Laboratory data

Sb2O3 was studied experimentally, and its cohesive energy equals 4.1 eV per atom.
As measured, SrCl2 is found to have a cohesive energy of 4.2 eV per atom.